Laboratory data

formula & method & shear modulus [GPa] \\
\hline
TlCdF3 (Pm-3m, cubic perovskite, Hill average of single-crystal elastic constants, 298 K) & experiment & 22.53 \\
BaSO4 (barite, T23, axes 2 and 3, along bc) & experiment & 11.9 \\
Ag (cubic, 298 K) & experiment & 28.79 \\
B (fiber) & experiment & 165.3 \\
MgAl5.2O8.8 (Fd-3m, spinel) & experiment & 115.3 \\
LiF & experiment & 48.5 \\
Co2SiO4 (isotropic average, 300 K) & experiment & 62 \\
NaClO3 (cubic, Hill average of single-crystal constants, 298 K) & experiment & 13.56 \\
KCl (Fm-3m, sylvite, isotropic average, 298 K) & experiment & 9.4 \\
Cu (80 K) & experiment & 51.4 \\
Ni (99.7% purity, 473 K) & experiment & 74.53 \\
AlSb (polycrystal, 298 K) & experiment & 33 \\